Laboratory data

According to lab measurements, Nb has a cohesive energy of 721.7 kJ/mol.
According to lab measurements, Mg (enthalpy of atomisation at 298 K, 298 K) has a cohesive energy of 147.1 kJ/mol.